Reported measurements

B4C (whisker, from specific gravity) | measured | density 2.5 g/cm³
CaB2O4 (II, high-pressure form) | measured | density 2.9 g/cm³
Mg4Al4Si2O10(OH)8 (amesite) | measured | density 2.7 g/cm³
HoMn2O5 (Pbam) | measured | density 6.7 g/cm³
PbSO4 (orthorhombic) | measured | density 6.3 g/cm³
Si3N4 (ceramic, hot pressed, approximate, 298 K) | measured | density 3.3 g/cm³
AlTh (C2221, calculated from measured cell) | measured | density 8.1 g/cm³
Ir (Fm-3m, fcc, 298 K) | measured | density 23 g/cm³
BeO (hexagonal, theoretical (fully dense) density) | measured | density 3 g/cm³
Rb2Cr2O7 (triclinic) | measured | density 3.1 g/cm³
ThSi2 (I41/amd, Cc (tetragonal, α), calculated from lattice constants) | measured | density 7.8 g/cm³
Er3Ge1.333S7 (hexagonal) | measured | density 5.9 g/cm³